Experimental results

compound	band gap (experimental) [eV]
CdTl2Se4 (thiogallate type)	0.84
ZnGa2Te4 (structure uncertain, 298 K)	1.35
ZnTe (300 K)	2.3
Tl2Te3	0.7
Al0.35Ga0.65As (298 K)	1.89
CuInTe2 (I-42d, chalcopyrite)	1.04
BiZn2VO6	2.4
SnO2 (film, anodic passive film on the metal)	3.5